Laboratory data

Task: give the experimental result for CoFe2O4 (298 K).
Answer: standard entropy 143 J/(mol K)